Mg2PdO4 (Fd-3m, powder, spinel, stoichiometry tentative, poorly crystallized, with MgO and PdO) by measurement -> unit cell a = 8.501 Å
Na12Mg7(SO4)13(H2O)15 (loeweite) by measurement -> unit cell a = 18.96 Å, c = 13.47 Å
TmNiSi2 (CeNiSi2 type) by measurement -> unit cell a = 3.898 Å, b = 15.905 Å, c = 3.898 Å
(NH4)Al(SO4)2(H2O)12 (cubic) by measurement -> unit cell a = 12.24 Å
NaMg3Al6B3Si6O27(OH)4 (R3m, dravite) by measurement -> unit cell a = 15.947 Å, c = 7.194 Å
SrMo6S8 (R-3, rhombohedral, hexagonal axes) by measurement -> unit cell a = 9.23 Å, c = 11.47 Å
B6C1.1O0.33 (R-3m, α-rhombohedral boron type) by measurement -> unit cell a = 5.57 Å, c = 12.117 Å
FeWN2 (P-31c, powder, hexagonal) by measurement -> unit cell a = 2.872 Å, c = 10.973 Å